Reported measurements

Measurements on Mo yield a Young's modulus of 316 GPa.